Values from experiment

## Ta2Be17 (polycrystal, pressed, 97.0% dense, 1643 K)
Experimental results
Young's modulus: 89.73 GPa

## Be (polycrystal, grade S-200-FH)
Experimental results
Young's modulus: 303 GPa

## KAl2(AlSi3O10)(OH)2 (muscovite)
Experimental results
Young's modulus: 172.3 GPa

## KAlSi2O6 (ceramic, leucite, made from natural potash feldspar)
Experimental results
Young's modulus: 63 GPa

## SiC (ceramic, α (4H reflection used), hot isostatically pressed, ground crosswise)
Experimental results
Young's modulus: 423.81 GPa

## Ni (298 K)
Experimental results
Young's modulus: 225.55 GPa

## Ti (673 K)
Experimental results
Young's modulus: 86.299 GPa

## Si3N4 (ceramic, hot-pressed, 298 K)
Experimental results
Young's modulus: 290.1 GPa

## Ce
Experimental results
Young's modulus: 30.01 GPa

## Nb (bcc)
Experimental results
Young's modulus: 111 GPa

## SiO2 (amorphous, fused silica, typical value)
Experimental results
Young's modulus: 72.6 GPa

## Ti (polycrystal, commercial purity, annealed bar, 293 K)
Experimental results
Young's modulus: 105 GPa

## Mo (wire, 298 K)
Experimental results
Young's modulus: 343 GPa

## Hf0.25Zr0.75NiSn0.99Sb0.01 (polycrystal, half-Heusler, ball-milled and hot-pressed)
Experimental results
Young's modulus: 186.5 GPa

## SiO2 (quartz, isotropic average)
Experimental results
Young's modulus: 90 GPa

## Ce0.45Nd0.45Fe3.5Co0.5Sb12 (polycrystal, skutterudite, p-type, nanograined bulk)
Experimental results
Young's modulus: 129.7 GPa